In the laboratory, ZrO2 (298 K) shows a formation enthalpy of -258 kcal/mol.